Measured properties

- Fe (calorimetric): Debye temperature (measured) 434 K
- Cu (from elastic constants, T to 0 K, elastic): Debye temperature (measured) 344 K
- CdIn2S4 (effective value from heat capacity at this temperature, calorimetric, 200 K): Debye temperature (measured) 480 K
- PbTe (elastic): Debye temperature (measured) 143 K
- Cr (from heat capacity near T = half theta, calorimetric): Debye temperature (measured) 430 K
- Y (from data near half the Debye temperature, calorimetric): Debye temperature (measured) 230 K
- Al (Bloch-Grüneisen characteristic temperature from resistivity fit, resistivity): Debye temperature (measured) 395 K
- Ge (Fd-3m, diamond type, high-temperature value, at T near Debye temperature, calorimetric): Debye temperature (measured) 390 K
- Zn2SiO4 (willemite, effective value from heat capacity at room temperature, calorimetric, 298 K): Debye temperature (measured) 815 K
- ZrSiO4 (zircon, derived from elastic constants, elastic): Debye temperature (measured) 725 K
- GaAs (calorimetric, 273.2 K): Debye temperature (measured) 362 K
- Mo0.6Re0.4 (bcc): Debye temperature (measured) 340 K
- NaCl (derived from measured elastic moduli at T, elastic, 450 K): Debye temperature (measured) 291 K
- Al (from specific heat near T = half the Debye temperature, calorimetric): Debye temperature (measured) 385 K
- InAs (F-43m, zincblende, calorimetric, 200 K): Debye temperature (measured) 303 K
- Nb (low temperature limit): Debye temperature (measured) 275 K
- NaCl (from low-temperature heat capacity, calorimetric): Debye temperature (measured) 320 K
- LaSi2 (I41/amd, polycrystal, ThSi2 type, Bloch-Grüneisen fit, 1.2-300 K, resistivity): Debye temperature (measured) 425 K
- TlBr (from elastic constants, elastic): Debye temperature (measured) 115 K
- NbC0.828 (calorimetric): Debye temperature (measured) 521 K
- Au (from Bloch-Grüneisen function, resistivity): Debye temperature (measured) 200 K
- C (graphite): Debye temperature (measured) 760 K
- W (elastic): Debye temperature (measured) 373 K
- Al (from data between half the Debye temperature and the Debye temperature, calorimetric): Debye temperature (measured) 385 K
- Bi (low temperature limit): Debye temperature (measured) 119 K
- Gd (effective value at T near half the Debye temperature, calorimetric): Debye temperature (measured) 160 K
- Tl (best fit of Debye curve to heat capacity over the range, calorimetric, 23 to 301 K): Debye temperature (measured) 96 K
- Al (RRR 100000, Bloch-Gruneisen fit 20-300 K, resistivity): Debye temperature (measured) 421 K
- Mg1.8Fe0.2SiO4 (olivine, derived from measured elastic moduli at T, elastic, 300 K): Debye temperature (measured) 731 K
- Y3Ru4Ge13 (Pm-3n, cubic Pm3n, calorimetric): Debye temperature (measured) 223 K
- Ba8In15.5Ge30.5 (calorimetric): Debye temperature (measured) 203 K
- Nd (from data near half the Debye temperature, calorimetric): Debye temperature (measured) 150 K